Laboratory data

Si3N4 | measured | Young's modulus 373 GPa
Ti3SiC2 (polycrystal, fully dense) | measured | Young's modulus 325 GPa
Ti2AlC (MAX phase, hexagonal) | measured | Young's modulus 278 GPa
Zn (hexagonal) | measured | Young's modulus 108 GPa